Reported measurements

[lab-measured] BaO (0 K): cohesive energy = 5.1 eV per atom
[lab-measured] VCl3: cohesive energy = 3.8 eV per atom
[lab-measured] Tm (0 K): cohesive energy = 2.4 eV per atom
[lab-measured] Xe (Fm-3m, fcc): cohesive energy = 0.16 eV per atom
[lab-measured] Sr (heat of sublimation to atoms): cohesive energy = 1.7 eV per atom
[lab-measured] NbC (cubic, atomization energy from thermochemical data at 298 K, 298 K): cohesive energy = 8.2 eV per atom
[lab-measured] CdTe (β, 298 K): cohesive energy = 2.1 eV per atom
[lab-measured] Sc (0 K): cohesive energy = 4 eV per atom
[lab-measured] Zn (hcp): cohesive energy = 1.3 eV per atom
[lab-measured] NiS (millerite): cohesive energy = 4.1 eV per atom
[lab-measured] Xe (solid, heat of sublimation): cohesive energy = 0.16 eV per atom
[lab-measured] Ta (standard sublimation enthalpy): cohesive energy = 8.1 eV per atom
[lab-measured] Ru (heat of sublimation, read off a published curve): cohesive energy = 6.9 eV per atom